formula & method & density [g/cm³] \\
\hline
NaBrO3 (cubic, 298 K) & experiment & 3.339 \\
MoSi2 (tetragonal) & experiment & 6.3 \\
BaIrO3 (C2/m, 9R, crystallographic density) & experiment & 8.84 \\
NbP (tetragonal, 298 K) & experiment & 6.5 \\
Al36.1O53.4Zr10.4 (amorphous, film, as-deposited by electron-beam evaporation) & experiment & 3.6 \\
Fe3(PO4)2(OH)2 (P21/c, barbosalite) & experiment & 3.6 \\
WB (298 K) & experiment & 15.2 \\
Ag3SbS3 (R3c, pyrargyrite) & experiment & 5.76 \\
KCl (cubic, 298 K) & experiment & 1.986 \\
Al2O3 (corundum, natural mineral, given as specific gravity) & experiment & 4.02 \\
ZrC (face-centred cubic) & experiment & 6.5 \\
FeP2 & experiment & 5.07 \\
Ca(OH)2 (P-3m1, portlandite, X-ray density) & experiment & 2.26 \\
Cu3TmTe3 (P-3, trigonal) & experiment & 7.46 \\
ZnSO4(H2O)7 (goslarite) & experiment & 2 \\
Ca2Al2Si3O10(OH)2 (polycrystal, prehnite, specific gravity, natural gem) & experiment & 2.88 \\
KHSO4 (293 K) & experiment & 2.35 \\
Ca2Fe2O5 (Pnma, X-ray density) & experiment & 4.02 \\
Al2O3 (R-3c, ruby, Cr3+-doped laser crystal) & experiment & 3.98 \\
PbSO3 (orthorhombic) & experiment & 6.28 \\
Na2AlSi3O8(OH) (ussingite) & experiment & 2.495 \\
BaEr2Se4 (Pnma, CaFe2O4 type) & experiment & 6.48 \\
AlN (P63mc, wurtzite, theoretical (fully dense)) & experiment & 3.26 \\
CsSc(SO4)2(H2O)12 (Pa-3, powder, alum, X-ray density, 258 K) & experiment & 2 \\
Mn2SiO4 (Pnma, olivine) & experiment & 4.04 \\
Li3CuO3 (P42/mnm, powder, Li3AuO3 type) & experiment & 3.17 \\
K2Hg3Se4 (orthorhombic, X-ray density, 153 K) & experiment & 6.42 \\
LiAlSi2O6 (C2/c, spodumene) & experiment & 3.15 \\
Ca4Al2(SO4)(OH)12(H2O)6 (monosulfate) & experiment & 1.99 \\
ZrSi2 (orthorhombic) & experiment & 4.88 \\
Pb0.9765Tl0.0235 (296 K) & experiment & 11.352 \\
Se (amorphous, black amorphous, 333 K) & experiment & 4.28 \\